Measured properties

H5IO6 | measured | melting point 120 °C
Na2B4O7 | measured | melting point 731 °C
Tl2GeTe2 (incongruent) | measured | melting point 422 °C
Fe2O3 (α, corundum type) | measured | melting point 1565 °C
K4CdCl6 (incongruent) | measured | melting point 476 °C
CdF2 (Fm-3m, fluorite) | measured | melting point 1100 °C
CoCl2 | measured | melting point 735 °C
LuCl3 (C2/m) | measured | melting point 925 °C
H2O (ice, at 1 atm) | measured | melting point 0 °C
GeF4 | measured | melting point -15 °C
Ag2CdGeS4 (incongruent) | measured | melting point 768 °C
Pb5Bi18Se32 (incongruent) | measured | melting point 675 °C
Cr (Im-3m, bcc) | measured | melting point 1900 °C
MnO | measured | melting point 1778 °C
Ga | measured | melting point 30 °C
Nb3Sn (melts with decomposition) | measured | melting point 2130 °C
YS (cubic) | measured | melting point 2040 °C
Mg5Hg3 | measured | melting point 562 °C
Al6Si2O13 (mullite, incongruent) | measured | melting point 1840 °C
K2B4O7 | measured | melting point 816 °C
NH4Al(SO4)2(H2O)12 | measured | melting point 93.95 °C
Ga2S3 (approximate) | measured | melting point 1110 °C
Na10V12O34 | measured | melting point 625 °C
LiClO4(H2O)3 (congruent melting of hydrate) | measured | melting point 95.1 °C
KBr0.33I0.67 (solid solution at melting minimum) | measured | melting point 663 °C
RuZr (Pm-3m, CsCl type) | measured | melting point 2100 °C
Nb0.5V0.5 | measured | melting point 1890 °C
NbF5 | measured | melting point 78 °C
Ga2Cl4 | measured | melting point 170 °C
H2SeO4(H2O)2 (incongruent) | measured | melting point -24 °C
La2S3 (I-43d, γ, Th3P4-defect structure) | measured | melting point 1980 °C
GaSb (zincblende) | measured | melting point 712 °C